composition, source, refractive index
Rb4CdCl6 (at 589 nm), experimental, 1.58
"SiO2 (at 99206 nm, quartz, along c, 298 K)", experimental, 2.1762
"CaF2 (at 213.86 nm, 293 K)", experimental, 1.485
"MgAl2O4 (Fd-3m, at 5000 nm, spinel)", experimental, 1.598
"Ba2NaNb5O15 (at 1064 nm, orthorhombic, tungsten bronze type, along a)", experimental, 2.258
"Mn(PO3)2 (amorphous, at 546.06 nm, melt-quenched glass)", experimental, 1.577
"ZnS (at 1000 nm, uniaxial crystal, in the basal plane)", experimental, 2.301
"BaF2 (film, at 550 nm, indicative, varies with preparation)", experimental, 1.48
"UO3(H2O)2 (at 589 nm, schoepite, middle principal value)", experimental, 1.714
"Mg3B2(OH)6(PO4)2(H2O)6 (P-1, at 589 nm, lünebergite, greatest principal value)", experimental, 1.549
"Zn2B6O11(H2O)3.5 (powder, mean index)", experimental, 1.59
"YVO4 (I41/amd, zircon, Nd-doped laser crystal, along c)", experimental, 2.17
LiF (at 2000 nm), experimental, 1.3787
"Pd2Si (at 167.5 nm, in the basal plane)", experimental, 1.1
"TiO2 (at 488 nm, in the basal plane)", experimental, 2.75
GaP (at 536.7 nm), experimental, 3.47
"CdCr2S4 (polycrystal, at 10000 nm, hot-pressed)", experimental, 2.84
"Ca(UO2)2(AsO4)2(H2O)10 (I4/mmm, at 589 nm, uranospinite, anomalously biaxial, middle principal value)", experimental, 1.582
"TiO2 (P42/mnm, at 690.7 nm, rutile, in the basal plane)", experimental, 2.555
"MnWO4 (at 589 nm, middle principal value)", experimental, 2.195
"Te (at 627 nm, along c)", experimental, 6.21
"NaAlSi3O8 (at 589 nm, analbite, greatest principal value)", experimental, 1.534
"Pb3(PO4)2 (at 687 nm, in the basal plane)", experimental, 1.9549
"Yb0.08Y0.92Al3(BO3)4 (at 706.25 nm, 8 at.% Yb on Y site, in the basal plane)", experimental, 1.7691